| composition | band gap [eV], experimental |
|---|---|
| ZnP2 (β, monoclinic, exciton series limit, exciton absorption series) | 1.6 |
| Bi3TiNbO9 (undoped) | 3.1 |
| Al2O3 (amorphous, film, XPS O1s loss onset) | 7.26 |
| Mg2Ge (indirect, 300 K) | 0.53 |
| AgGaGe5Se12 (orthorhombic) | 2.14 |
| Se (hexagonal, 300 K) | 1.74 |
| LiZnP | 2.04 |
| CeOs4As12 (filled skutterudite, electrical resistivity) | 0.01 |
| CdSnSCl2 (orthorhombic) | 2.87 |
| NaSbSe2 (approximate, 298 K) | 1.3 |
| PbSe (direct, 0 K) | 0.14 |
| ZnS (sphalerite) | 3.6 |
| PbSe (direct at L, 0 K) | 0.16 |
| SiC (R3m, 33R, indirect, exciton energy gap, optical absorption, 4.2 K) | 3.0 |
| InP (extrapolated to 0 K, 0 K) | 1.42 |
| LiCl | 10.0 |